compound	thermal conductivity (experimental) [W/(m K)]
GdB6 (353 K)	20
SiC (ceramic, dense, fine-grained, typical value, 298 K)	110
VN (typical recommended value, 773 K)	16
C (graphite, pyrolytic, along c, 80 K)	18
Y3Al5O12 (Ia-3d, ceramic, garnet, Nd-doped, about 1 at.%, 873 K)	4.6
Fe (1273 K)	30
Cu2GeS3 (diamond type)	0.77
Sb2Te3 (bulk, approximate, in the basal plane)	4